Ti3O (1400 K) was studied experimentally, and its Seebeck coefficient equals -11 μV/K.

Bi9Sb31Te60 (3.9e+19 carriers per cm³, p-type, 300 K) was studied experimentally, and its Seebeck coefficient equals 206 μV/K.

As measured, Y (in the basal plane, 150 K) is found to have a Seebeck coefficient of -3.1 μV/K.

As measured, Zn (in the basal plane, 373 K) is found to have a Seebeck coefficient of 3.1 μV/K.

K (older Pb reference scale, 300 K) was studied experimentally, and its Seebeck coefficient equals -13.7 μV/K.

Tb (500 K) was studied experimentally, and its Seebeck coefficient equals 0.3 μV/K.

As measured, HfN is found to have a Seebeck coefficient of -2.9 μV/K.

As measured, Al69.7Ni20.3Co10 (decagonal quasicrystal, in the basal plane, 298 K) is found to have a Seebeck coefficient of 4 μV/K.